Values from experiment

LuBa2Cu3O7 (orthorhombic YBa2Cu3O7 type, zero resistance, oxygen content 7-y) by measurement -> superconducting temperature 88.2 K
Th (doped with dilute 160Dy) by measurement -> superconducting temperature 1.27 K
Mo by measurement -> superconducting temperature 0.915 K
Hg (solid, mean isotopic mass 202.4) by measurement -> superconducting temperature 4.143 K